Reported measurements

Task: give the experimental result for Tc (P63/mmc, hcp, conductivity).
Answer: resistivity 18.2 μΩ cm

Q: What resistivity has been measured for Ag (at least 99.999% pure, 293 K)?
A: 1.59 μΩ cm.

Task: give the experimental result for CrRh2Te4 (C2/m, Cr3S4 type, 298 K).
Answer: resistivity 1000 μΩ cm

Q: What resistivity has been measured for TiB2 (39 and 59 deg orientation to growth axis, 298 K)?
A: 6.6 μΩ cm.

Q: What resistivity has been measured for Ni2MnGa (magnetic shape memory material, martensitic state)?
A: 80 μΩ cm.

Task: give the experimental result for Mo (1798 K).
Answer: resistivity 47.2 μΩ cm

Q: What resistivity has been measured for V (residual resistivity subtracted, 150 K)?
A: 8.6 μΩ cm.

Task: give the experimental result for Cr (bulk).
Answer: resistivity 13 μΩ cm

Q: What resistivity has been measured for Fe0.512Ni0.488 (50 wt% Fe, 273 K)?
A: 28.4 μΩ cm.

Task: give the experimental result for Ni0.698Co0.150Fe0.152 (composition converted from weight percent).
Answer: resistivity 14.13 μΩ cm

Q: What resistivity has been measured for Pu (δ′, high-temperature phase)?
A: 105 μΩ cm.

Q: What resistivity has been measured for UAl2 (300 K)?
A: 190 μΩ cm.

Task: give the experimental result for Tb (P63/mmc, hcp, 298 K).
Answer: resistivity 116 μΩ cm

Q: What resistivity has been measured for Al (residual resistivity subtracted, 100 K)?
A: 0.47 μΩ cm.

Q: What resistivity has been measured for As (along c, 293 K)?
A: 35.6 μΩ cm.

Task: give the experimental result for YBa2Cu3O7 (film, low-porosity c-axis textured film, approximate value, 300 K).
Answer: resistivity 300 μΩ cm

Q: What resistivity has been measured for Na (conductivity, 93 K)?
A: 1 μΩ cm.

Task: give the experimental result for Li (373 K).
Answer: resistivity 12.7 μΩ cm

Q: What resistivity has been measured for Y?
A: 52.9 μΩ cm.

Task: give the experimental result for Cu (973 K).
Answer: resistivity 6.8 μΩ cm

Q: What resistivity has been measured for TiB2 (P6/mmm, AlB2 type, 323 K)?
A: 10 μΩ cm.

Task: give the experimental result for Cu (>99.95% pure, oxygen free, 293 K).
Answer: resistivity 1.71 μΩ cm

Q: What resistivity has been measured for Cu0.7962Pd0.2038 (300 K)?
A: 17.06 μΩ cm.

Task: give the experimental result for Cu0.418Pd0.582 (polycrystal, 273 K).
Answer: resistivity 46.5 μΩ cm